Reported measurements

Q: What refractive index has been measured for CaMn(SiO4)(OH) (P212121, at 589 nm, mozartite, greatest principal value)?
A: 1.92.

Task: give the experimental result for SiO2 (polycrystal, at 589 nm, quartz, aggregate mean).
Answer: refractive index 1.54

Task: give the experimental result for RbBr (at 589 nm, 298 K).
Answer: refractive index 1.553

Q: What refractive index has been measured for C (Fd-3m, at 500 nm, diamond)?
A: 2.41.

Q: What refractive index has been measured for SiO2 (powder, quartz, pigment, direction-averaged)?
A: 1.55.

Task: give the experimental result for ZnSO4(H2O)7 (at 589 nm, orthorhombic, least principal value, 298 K).
Answer: refractive index 1.457

Q: What refractive index has been measured for MgSiO3 (at 589 nm, enstatite (orthorhombic), middle principal value)?
A: 1.653.

Q: What refractive index has been measured for GaAs (at 8000 nm)?
A: 3.2851.

Task: give the experimental result for CaMgSi2O6 (at 589 nm, diopside, middle principal value).
Answer: refractive index 1.68

Q: What refractive index has been measured for Ca4Mg(AsB6O11(OH)6)2(H2O)14 (P21/c, at 589 nm, teruggite, least principal value)?
A: 1.526.

Q: What refractive index has been measured for HfO2 (film, at 400 nm, polycrystalline film)?
A: 2.101.

Q: What refractive index has been measured for Na4P2O7 (at 589 nm, middle principal value)?
A: 1.477.

Task: give the experimental result for Al2TiO5 (at 589 nm, greatest principal value).
Answer: refractive index 2.06

Q: What refractive index has been measured for Te (film, at 6000 nm)?
A: 4.9.

Task: give the experimental result for BaCa2Si3O9 (at 589 nm, walstromite, greatest principal value).
Answer: refractive index 1.685

Q: What refractive index has been measured for Mg4(OH)2(H2O)2Si6O15(H2O)4 (at 589 nm, sepiolite, middle principal value)?
A: 1.52.

Task: give the experimental result for MgO (periclase, visible).
Answer: refractive index 1.73

Task: give the experimental result for AlCl3(H2O)6 (at 589 nm, chloraluminite, in the basal plane).
Answer: refractive index 1.56

Task: give the experimental result for Na2SiO3(H2O)6 (at 589 nm, middle principal value).
Answer: refractive index 1.473

Q: What refractive index has been measured for C (amorphous, film, at 600 nm, a-C, sputtered at 5 W)?
A: 2.2.

Task: give the experimental result for Si (at 4000 nm).
Answer: refractive index 3.429

Task: give the experimental result for LiNbO3 (R3c, at 420 nm, 0.5 wt% MgO added, along c, 353 K).
Answer: refractive index 2.309

Task: give the experimental result for KCa4FSi8O20(H2O)8 (P4/mnc, at 589 nm, apophyllite, in the basal plane).
Answer: refractive index 1.535

Q: What refractive index has been measured for (NH4)3IrCl6(H2O) (at 589 nm, orthorhombic, middle principal value)?
A: 1.714.